Experimental results

Ni (at 2000 nm) | experimental | extinction coefficient 8.54
Ag (at 632.8 nm, 298 K) | experimental | extinction coefficient 4.276
Cu (at 600 nm) | experimental | extinction coefficient 3.35
SiO2 (at 10000 nm, quartz, along c) | experimental | extinction coefficient 0.04402
In (at 10000 nm) | experimental | extinction coefficient 51.7
Ag (yellow light) | experimental | extinction coefficient 3.67
CdS (film, at 550 nm) | experimental | extinction coefficient 0.14
Al (at 539.1 nm) | experimental | extinction coefficient 6.55